Laboratory data

Researchers measured NaO2 (per O2- ion, for O, 293 K) and found that its effective paramagnetic moment is 2.07 μB.

When Mn0.0208Cu0.9792 (slow-cooled solid solution, for Mn) is measured, the effective paramagnetic moment is 5.06 μB.

Researchers measured BrF2PdF4 (for Pd, 294 K) and found that its effective paramagnetic moment is 2.2 μB.

When FeS (for Fe) is measured, the effective paramagnetic moment is 5.25 μB.

Researchers measured Mn5Si3 (for Mn, 293 to 873 K) and found that its effective paramagnetic moment is 3.9 μB.

Researchers measured YbFeO3 (Pnma, for Yb) and found that its effective paramagnetic moment is 4.5 μB.

When MoCl5 (Curie law obeyed, for Mo) is measured, the effective paramagnetic moment is 1.67 μB.

When Na4CoO3 (for Co, 300 K) is measured, the effective paramagnetic moment is 4.02 μB.

When BiMnO3 (monoclinic distorted perovskite, for Mn) is measured, the effective paramagnetic moment is 5 μB.

When Eu (for Eu, 298 K) is measured, the effective paramagnetic moment is 8.48 μB.

When FeP (Pnma, MnP type, for Fe) is measured, the effective paramagnetic moment is 3.42 μB.

When MnSi (P213, B20, for Mn) is measured, the effective paramagnetic moment is 2.2 μB.

When PuPt2 (Fd-3m, cubic Laves phase (MgCu2 type), modified Curie-Weiss fit, bare value before renormalisation, for Pu) is measured, the effective paramagnetic moment is 0.9 μB.

Researchers measured Tb0.6Y0.4Ni2B2C (for Tb, along c) and found that its effective paramagnetic moment is 10.07 μB.

Researchers measured RuEuCeSr2Cu2O10 (ceramic, Ru-1222, Ru contribution after subtracting Nb analogue, at 10 kOe, for Ru) and found that its effective paramagnetic moment is 2.13 μB.

When Nb3Cl8 (per Nb3 cluster, not per Nb atom, for Nb, 298 K) is measured, the effective paramagnetic moment is 1.86 μB.

When Cs2CoCl4 (for Co, along principal magnetic axis 1, 296.8 K) is measured, the effective paramagnetic moment is 4.51 μB.

When UB4 (P4/mbm, UB4 type, Curie-Weiss fit above 450 K, for U) is measured, the effective paramagnetic moment is 3.4 μB.

Researchers measured TbMn1.6Fe0.4 (Fd-3m, polycrystal, C15 Laves, MgCu2 type, per formula unit (one Tb), Mn and Fe contributions not separated, for Tb) and found that its effective paramagnetic moment is 9.08 μB.

When Bi1.2Mn0.8Ti1.6O7 (Fd-3m, pyrochlore, oxygen-deficient (O7-δ), moment at the stated temperature, for Mn, 293 K) is measured, the effective paramagnetic moment is 3.9 μB.

Researchers measured Co2AlO4 (Fd-3m, spinel, per Co2+, for Co) and found that its effective paramagnetic moment is 4.14 μB.

Researchers measured Gd0.54Er0.46NiAl (average per rare-earth atom) and found that its effective paramagnetic moment is 8.63 μB.

When Eu2RuH6 (powder, Sr2RuH6 type, Curie-Weiss fit 85-296 K, for Eu) is measured, the effective paramagnetic moment is 7.82 μB.

Researchers measured UPd2(Al0.8Ga0.2)3 (high-temperature Curie-Weiss fit, for U, in the basal plane) and found that its effective paramagnetic moment is 3 μB.